HoBa2Cu3O7 (orthorhombic 123) by measurement -> unit cell b = 3.89 Å
Eu2Ni17 by measurement -> unit cell a = 8.35 Å, c = 8.06 Å
Ga (A11) by measurement -> unit cell a = 4.52 Å, b = 4.51 Å, c = 7.64 Å
Bi2Sr2Ca2Cu3O10 (Bi-2223, modulation neglected, Amaa setting) by measurement -> unit cell a = 5.41 Å, b = 5.42 Å, c = 37.29 Å
ZnGa6Pb5S15 (orthorhombic) by measurement -> unit cell a = 22.23 Å, b = 17.93 Å, c = 6.22 Å
Cd3As2 (Fm-3m, β, fluorite, high-temperature phase, above 600 C) by measurement -> unit cell a = 6.4 Å
SiAs2 (SiAs2(r), GeAs2 type) by measurement -> unit cell a = 14.53 Å, b = 10.37 Å, c = 3.64 Å
CrN (cubic) by measurement -> unit cell a = 4.14 Å
Cs2CuCl4 by measurement -> unit cell a = 9.72 Å, b = 7.66 Å, c = 12.36 Å
La1.4Ca1.6Mn2O7 (film, Ruddlesden-Popper n=2, epitaxial on MgO) by measurement -> unit cell a = 3.86 Å, c = 19.2 Å
AlB12 (tetragonal) by measurement -> unit cell a = 10.17 Å, c = 14.28 Å
Li2BeF4 (R-3, willemite type) by measurement -> unit cell c = 8.85 Å